Laboratory data

Tl0.5Pb0.5Sr2CuO5 (P4/mmm, O5+-delta) by measurement -> unit cell a = 3.736 Å, c = 9.022 Å
CaZrTi2O7 (zirconolite) by measurement -> unit cell a = 12.43 Å
Gd0.5Y0.5PO4 (I41/amd, zircon type) by measurement -> unit cell a = 6.914 Å, c = 6.042 Å
NH4Al(SO4)2(H2O)12 (Pa-3, alum) by measurement -> unit cell a = 12.242 Å